| composition | Néel temperature [K], measured |
|---|---|
| CeRh2Si2 (approximate, upper of two transitions) | 35 |
| FeF3 (film) | 354 |
| NdPt1.5Au0.6B2C (approximate) | 1.7 |
| UPb3 | 31 |
| RbMnF4 (powder) | 3.7 |
| CuCrS2 (R-3m, rhombohedral) | 39 |
| Dy2O2S (hexagonal) | 5.8 |
| Tb (P63/mmc, hcp) | 229 |